Values from experiment

As measured, K (sublimation energy of the metal) is found to have a cohesive energy of 19.4 kcal/mol.
Na (enthalpy of formation of gaseous atoms at 298 K, 298 K) was studied experimentally, and its cohesive energy equals 25.9 kcal/mol.